- Si3N4 (293 K): heat capacity (measured) 102 J/(mol K)
- Ag (293 K): heat capacity (measured) 26 J/(mol K)
- Mn (cubic, 298 K): heat capacity (measured) 28 J/(mol K)
- Pb4SiO6 (298 K): heat capacity (measured) 230 J/(mol K)